When ZnO (film, 4.9e+20 carriers per cm³, B-doped, ALD film) is measured, the electron mobility is 26 cm²/(V s).
Researchers measured Ga2O3 (C2/m, film, β, unintentionally doped, MOCVD-grown, Hall, 298 K) and found that its electron mobility is 150 cm²/(V s).
When InP (film, 2e+16 carriers per cm³, unintentionally doped n-type (100) MBE epilayer, approximate value, Hall, 300 K) is measured, the electron mobility is 2900 cm²/(V s).
Researchers measured Ge (low-doping limit or highest achieved, 300 K) and found that its electron mobility is 3900 cm²/(V s).
Researchers measured InAs (film, 3.4 um MOCVD film, surface electron accumulation, 300 K) and found that its electron mobility is 21000 cm²/(V s).
When Ga2O3 (C2/m, film, 2.5e+16 carriers per cm³, β, grown by MOCVD, 298 K) is measured, the electron mobility is 184 cm²/(V s).
Researchers measured ZnO (3e+19 carriers per cm³, Ga2O3-doped, approximate value, Hall) and found that its electron mobility is 30 cm²/(V s).
Researchers measured C (Fd-3m, diamond, light doping, 1e14 cm-3, 298 K) and found that its electron mobility is 2200 cm²/(V s).